Experimental results

- K7Th6F31 (congruent): melting point (lab-measured) 905 °C